Laboratory data

UO2(NO3)2(H2O)3 (298 K) by measurement -> formation enthalpy -552.2 kcal/mol
Sr(PO3)2 (derived from vapour pressure data) by measurement -> formation enthalpy -587.5 kcal/mol
Ta2N (298 K) by measurement -> formation enthalpy -65.2 kcal/mol
YRe2 (298 K) by measurement -> formation enthalpy -32.45 kcal/mol